Reported measurements

formula, source, density [g/cm³]
Pr2O2S, measured, 6.16
"Co2SiO4 (Pnma, olivine)", measured, 4.719
U3O8 (δ), measured, 7.86
"Ni (Fm-3m, fcc)", measured, 8.897
"Nd2SnS5 (orthorhombic, from X-ray cell)", measured, 5.504
Cu6Si6O18(H2O)6 (dioptase), measured, 3.247
Cd, measured, 8.68
"Al (cubic, 293 K)", measured, 2.7
Zr (printed as relative density), measured, 6.5
"SiC (particulate, typical value)", measured, 3.21
CaZrAl9O15(BO3) (painite), measured, 4.01
"ZnO (P63mc, wurtzite, 300 K)", measured, 5.7
K3Na(SO4)2 (glaserite), measured, 2.697
"Tm2O3 (Ia-3, cubic)", measured, 8.77
(Na2O)7(P2O5)(V2O5)8(MoO3)10(H2O)44 (printed as specific gravity), measured, 2.0308
OsO4 (295 K), measured, 4.91